| composition | ordered moment [μB], lab-measured |
|---|---|
| Fe2.75Cr0.25Al0.5Si0.5 (Fm-3m, powder, DO3, Cr on B and D sites, antiparallel to Fe, nominal composition, for Cr, 10 K) | 1.5 |
| CoF3 (R-3c, for Co, 4.2 K) | 4.4 |
| DyCu2Si2 (for Dy) | 8.3 |
| Mn2As (powder, Mn(I) site, for Mn, 298 K) | 3.7 |
| Pd3Fe (disordered, for Pd) | 0.3 |
| DyCu2Ge2 (low temperature, for Dy) | 8 |
| Er0.4Ho0.6Rh4B4 (z-component, average per rare-earth atom, for Er,Ho) | 5 |
| La0.977Mn0.977O3 (Pnma, orthorhombic perovskite, total of ferromagnetic and antiferromagnetic components, for Mn) | 3.3 |
| MnS (β, zinc blende, for Mn) | 5 |
| Y2Co14B (site 16k2, for Co) | 1.4 |
| Ba5Co5ClO13 (10H, central octahedral Co3+ site, approximate, for Co) | 0.38 |
| UN (Fm-3m, NaCl type, for U) | 0.8 |
| UNi2Al3 (hexagonal, approximate, incommensurate spin-density wave, for U) | 0.2 |
| FeNi3 (ordered alloy, approximate value, for Fe) | 3 |
| MgCr2O4 (for Cr, 4.2 K) | 2.6 |
| Fe4N (Pm-3m, γ′, antiperovskite, Fe II face-centre site, for Fe) | 2 |
| PrMnSi2 (Cmcm, TbFeSi2 type, for Mn) | 2.4 |
| UPS (P4/nmm, ZrSiS type, for U) | 1.6 |
| YBa2Cu3O6.35 (plane Cu2 site, saturation value, oxygen superstructure, for Cu, in the basal plane) | 0.4 |
| KCr3(OH)6(SO4)2 (jarosite, for Cr) | 1.1 |
| Fe3Al (site A, for Fe, 0 K) | 1.5 |
| La2NiMnO6 (ceramic, double perovskite, for Mn) | 3 |
| Fe3(PO4)2(H2O)8 (C2/m, for Fe) | 4 |
| ErRh4B4 (for Er, in the basal plane) | 5.6 |
| CoS2 (Pa-3, pyrite type, for Co, 20 K) | 0.88 |
| LaFeO3 (perovskite, for Fe) | 4.6 |
| FeOHSO4 (Pnma, powder, for Fe, 4.2 K) | 4.5 |
| UOSe (P4/nmm, PbFCl type, for U) | 2.2 |
| YBa2Cu3O6 (tetragonal, Cu2 site in CuO2 planes, low temperature, oxygen content 6+x with x < 0.2, for Cu) | 0.64 |
| MnPt (ordered, for Mn) | 4.3 |
| Nd2Fe12Si2B (P42/mnm, 8j2 site, for Fe, 2 K) | 2.9 |
| TbCo2Si2 (I4/mmm, for Tb, 4.2 K) | 9.1 |